Reported measurements

- Ba(Zr0.35Ti0.65)O3 (film, pulsed-laser-deposited film on mica): breakdown field (lab-measured) 6720 kV/cm
- (Ba0.7Sr0.3)0.995Nd0.005Ti0.9975Mn0.0025O3 (ceramic, 91-98% dense, from P-E loops at 10 Hz, 298 K): breakdown field (lab-measured) 76.6 kV/cm
- Al2O3 (R-3c, ceramic, corundum, 60 Hz AC rms, 0.13 cm thick, 99.9% pure, 1-6 um grains): breakdown field (lab-measured) 181.1 kV/cm
- In0.53Ga0.47As (field at ionization coefficient 1e4 per cm, 300 K): breakdown field (lab-measured) 220 kV/cm
- (Ba0.7Sr0.3)0.995Nd0.005Ti0.99Mn0.01O3 (ceramic, 91-98% dense, 298 K): breakdown field (lab-measured) 110.6 kV/cm
- PbZrO3 (film, perovskite, polycrystalline, 260-270 nm film on Pt/Ti/SiO2/Si, Weibull 63.2%): breakdown field (lab-measured) 508.7 kV/cm
- PbZrO3 (film, perovskite, polycrystalline, 260-270 nm film on Pt/mica, Weibull 63.2%): breakdown field (lab-measured) 590.5 kV/cm
- (Bi0.2Na0.2K0.2La0.2Sr0.2)(Ti0.8Sc0.2)O3: breakdown field (lab-measured) 220 kV/cm
- Si3N4 (amorphous, film, reactively sputtered): breakdown field (lab-measured) 2000 kV/cm
- Ca0.5Sr0.5TiO3 (ceramic): breakdown field (lab-measured) 270 kV/cm
- CaTiO3 (ceramic, conventionally sintered): breakdown field (lab-measured) 193 kV/cm